Values from experiment

formula	electron mobility (experimental) [cm²/(V s)]
Sn (Fd-3m, gray tin, 293 K)	2000
ZnTe (F-43m, zincblende, 298 K)	600
Cd2SnO4 (film, 2e+21 carriers per cm³, RF sputtered film)	30
CdS (purest material available, drift, 300 K)	340